Values from experiment

Experiments find that Cd (hexagonal) has a unit cell of a = 2.979 Å, c = 5.619 Å.